Values from experiment

Au (cubic, isotropic average, 298 K) | measured | shear modulus 28 GPa
SnTe | measured | shear modulus 20 GPa
Ni (approximate) | measured | shear modulus 77 GPa
Pb(Mg0.3333Nb0.6667)0.67Ti0.33O3 (Hill average from multidomain crystal constants, tentative data) | measured | shear modulus 27 GPa